Experimental results

Ni70Fe27B3 (film, fcc, electroless-deposited) was studied experimentally, and its resistivity equals 40 μΩ cm.

As measured, Fe (293 K) is found to have a resistivity of 9.68 μΩ cm.

Mg (electrical conductivity, 298 K) was studied experimentally, and its resistivity equals 4.44 μΩ cm.

Fe0.923Si0.077 (nominal 4% Si by weight, vacuum-melted) was studied experimentally, and its resistivity equals 55 μΩ cm.

As measured, K (298 K) is found to have a resistivity of 7.14 μΩ cm.

As measured, VSi2 (high-purity bulk) is found to have a resistivity of 50 μΩ cm.

As measured, HfB2 (P6/mmm, AlB2 type) is found to have a resistivity of 10 μΩ cm.

Ti (hcp) was studied experimentally, and its resistivity equals 47.8 μΩ cm.